{"formula": "Bi4(SiO4)3 (I-43d, eulytite)", "source": "measured", "unit cell": "a = 10.294 Å"}
{"formula": "LaZn13 (Fm-3c, NaZn13 type, La-rich phase boundary)", "source": "measured", "unit cell": "a = 12.079 Å"}
{"formula": "Fe2Al5", "source": "measured", "unit cell": "a = 7.66 Å, b = 6.39 Å, c = 4.195 Å"}
{"formula": "CaPt2 (Fd-3m, MgCu2 type)", "source": "measured", "unit cell": "a = 7.614 Å"}
{"formula": "SmFe2Ga8 (CeFe2Al8 type)", "source": "measured", "unit cell": "a = 12.29 Å, b = 14.253 Å, c = 4.079 Å"}
{"formula": "K2Ca(CO3)2 (fairchildite)", "source": "measured", "unit cell": "a = 5.272 Å, c = 13.28 Å"}
{"formula": "(H3O)2(UO2)2(PO4)2(H2O)6 (P4/nmm, chernikovite)", "source": "measured", "unit cell": "a = 7.02 Å, c = 9.043 Å"}
{"formula": "BaS (cubic, 298 K)", "source": "measured", "unit cell": "a = 6.388 Å"}
{"formula": "TaC (cubic, reaction layer in SiC/Ta/SiC diffusion-bonded joint)", "source": "measured", "unit cell": "a = 4.469 Å"}
{"formula": "CaBe0.75Ge1.25 (P6/mmm, AlB2 type)", "source": "measured", "unit cell": "a = 4 Å, c = 4.34 Å"}
{"formula": "Na2Fe(P2O7) (powder, triclinic)", "source": "measured", "unit cell": "a = 6.441 Å, b = 9.458 Å, c = 11.008 Å"}
{"formula": "NaNp2(PO4)3 (powder, NZP type (β), rhombohedral)", "source": "measured", "unit cell": "a = 9.137 Å, c = 24.24 Å"}
{"formula": "NaAlSi2O6(H2O) (analcite)", "source": "measured", "unit cell": "a = 13.733 Å"}
{"formula": "Pb2NiWO6 (tetragonal)", "source": "measured", "unit cell": "a = 8.006 Å, c = 7.92 Å"}
{"formula": "Br2 (orthorhombic, 120 K)", "source": "measured", "unit cell": "a = 4.49 Å, b = 6.68 Å, c = 8.74 Å"}
{"formula": "Eu2O2S (P-3m1, La2O3 type)", "source": "measured", "unit cell": "a = 3.872 Å, c = 6.686 Å"}